Laboratory data

formula	unit cell (experimental)
V (Im-3m, bcc, calcium-reduced metal)	a = 3.028 Å
Y3InS6 (Sm3InS6 type)	a = 16.82 Å, b = 13.78 Å, c = 3.98 Å
PdH0.58 (Fm-3m, β (NaCl structure))	a = 4.025 Å
BaY2Se4 (CaFe2O4 type)	a = 12.72 Å, b = 15.1 Å, c = 4.22 Å